Experimental results

Q: What density has been measured for Rb2S?
A: 2.9 g/cm³.

Task: give the experimental result for Fe2(V2O8)(H2O)2 (schubnelite).
Answer: density 3.28 g/cm³

Task: give the experimental result for IrGe1.5S1.5 (skutterudite-type, 298 K).
Answer: density 8.12 g/cm³

Task: give the experimental result for TeI4.
Answer: density 5.145 g/cm³

Task: give the experimental result for Ag0.597Pd0.403.
Answer: density 11.1 g/cm³

Task: give the experimental result for Pb (chemical lead, 298 K).
Answer: density 11.34 g/cm³

Task: give the experimental result for FeTiO3 (R-3, ilmenite, natural mineral, given as specific gravity).
Answer: density 4.7 g/cm³

Q: What density has been measured for SiC (ceramic, α, hot pressed, 99.35% dense, 1-2 wt% Al)?
A: 3.187 g/cm³.

Q: What density has been measured for FeOOH (Cmcm, γ (lepidocrocite))?
A: 4 g/cm³.

Task: give the experimental result for Th (α (fcc)).
Answer: density 11.66 g/cm³

Task: give the experimental result for Be2(BO3)(OH)(H2O) (berborite).
Answer: density 2.05 g/cm³

Q: What density has been measured for VO(OH)2 (C2/c, duttonite, calculated from X-ray cell)?
A: 3.24 g/cm³.

Q: What density has been measured for Cu0.978Ni0.022?
A: 8.9 g/cm³.

Task: give the experimental result for NpN (Fm-3m, NaCl type).
Answer: density 14.1 g/cm³

Task: give the experimental result for PbCrO4 (powder, pigment).
Answer: density 5.96 g/cm³

Q: What density has been measured for LaCe(CO3)3(H2O)8 (Pccn, lanthanite, calculated from cell)?
A: 2.78 g/cm³.